Measured properties

[lab-measured] Zn (at 633 nm): extinction coefficient = 5.7
[lab-measured] Ge (at 500 nm): extinction coefficient = 2.25